Experimental results

Experiment gives Li3AlF6 (E) a melting point of 1060 K.